Silver bismuth telluride (AgBiTe2) is a narrow-gap material with a bandgap of around 0.3 eV. For lithium bismuthate (LiBiO3), E_g = 1.63 eV.